- HoFe0.4Mn1.6 (P63/mmc, powder, C14 (MgZn2 type), 4.2 K): saturation moment per atom (measured) 3 μB
- Fe2TiO4 (spinel): saturation moment per atom (measured) 0.051 μB
- Co2MnGe (film, 298 K): saturation moment per atom (measured) 0.95 μB
- Gd2Co14B (4.2 K): saturation moment per atom (measured) 0.32 μB
- URhGe (ordered moment, per U): saturation moment per atom (measured) 0.13 μB
- Y0.45Co0.55 (amorphous, average Co moment): saturation moment per atom (measured) 0.3 μB
- Ni (from saturation magnetisation at 0 K, 0 K): saturation moment per atom (measured) 0.6 μB
- PrMn2Ge2 (0 K): saturation moment per atom (measured) 1.2 μB